compound, source, thermal conductivity [W/(m K)]
"Bi2Te3 (polycrystal, lattice part, approximate, n-type, nanograined, spark plasma sintered)", lab-measured, 0.2
"Si3N4 (ceramic, 573 K)", lab-measured, 13
"Si (film, single-crystal SOI layer, 0.42 um thick, undoped, 300 K)", lab-measured, 88
"Sn (commercial purity, 298 K)", lab-measured, 61
"Fe (Armco iron, 99.75% pure, 1000 K)", lab-measured, 32
"H2O (ice, approximate value, 273 K)", lab-measured, 2.2
"PbTe (ceramic, doped thermoelectric material, sintered, 450 K)", lab-measured, 2.3
"BaTiO3 (ceramic, 3.4% porosity, 298 K)", lab-measured, 1.9
"CaAl2Si2O8 (anorthite, average over directions)", lab-measured, 1.7
Cu (solid near melting point), lab-measured, 342
"Al2O3 (α (sapphire), 298 K)", lab-measured, 40
CrB (CrB type), lab-measured, 20